[experimental] InP (density-of-states, 298 K): hole mass = 0.6 m_e
[experimental] GaSb (F-43m, zincblende, averaged, light holes): hole mass = 0.05 m_e
[experimental] AlSb (heavy holes, 300 K): hole mass = 0.4 m_e
[experimental] SnTe (rock salt): hole mass = 0.04 m_e